{"formula": "Ag (along [111], 293 K)", "source": "experimental", "Young's modulus [GPa]": 121}
{"formula": "Sn (indentation modulus)", "source": "experimental", "Young's modulus [GPa]": 48.92}
{"formula": "U3Si (293 K)", "source": "experimental", "Young's modulus [GPa]": 189.27}
{"formula": "Ta2O5 (amorphous, film, ALD film on soda-lime glass)", "source": "experimental", "Young's modulus [GPa]": 96}